Measured properties

Researchers measured CaMnMg2Al2(PO4)4(OH)2(H2O)8 (whiteite-(CaMnMg)) and found that its unit cell is a = 14.842 Å, b = 6.976 Å, c = 10.109 Å. Researchers measured AcCl3 (P63/m, Y(OH)3 type) and found that its unit cell is a = 7.63 Å, c = 4.56 Å. Researchers measured NaLu0.67Nb2O6F (Fd-3m, pyrochlore) and found that its unit cell is a = 10.489 Å. When LiFePO4F (tavorite) is measured, the unit cell is a = 5.153 Å, b = 5.303 Å, c = 7.497 Å.